{"formula": "Cu2O (298 K)", "source": "measured", "standard entropy [J/(mol K)]": 94.27}